Laboratory data

Experiment gives AlSb (F-43m, zincblende, 300 K) a zone-centre TO phonon of 318.8 cm⁻¹.

Experiments find that NaBr (Fm-3m, film, NaCl structure, 200 K) has a zone-centre TO phonon of 140 cm⁻¹.

Experiment gives MgO (100 K) a zone-centre TO phonon of 405 cm⁻¹.

Experiments find that Ge (Fd-3m, diamond, zone-centre optical mode, TO and LO degenerate) has a zone-centre TO phonon of 303 cm⁻¹.

Experiment gives CdF2 (Fm-3m, fluorite, 298 K) a zone-centre TO phonon of 206 cm⁻¹.

Experiment gives BN (polycrystal, cubic) a zone-centre TO phonon of 1055 cm⁻¹.

Experiment gives GaN (P63mc, wurtzite, A1, 298 K) a zone-centre TO phonon of 533 cm⁻¹.

Experiment gives CsCl (Pm-3m, CsCl type) a zone-centre TO phonon of 99.01 cm⁻¹.

Experiments find that ZnS0.330Se0.670 (upper of two TO modes) has a zone-centre TO phonon of 287.5 cm⁻¹.

Experiments find that CaF2 (infrared-active mode) has a zone-centre TO phonon of 257 cm⁻¹.

Experiments find that LiBr (Fm-3m, film, NaCl structure, 298 K) has a zone-centre TO phonon of 173 cm⁻¹.

Experiment gives CdSe (P63mc, wurtzite, A1) a zone-centre TO phonon of 164 cm⁻¹.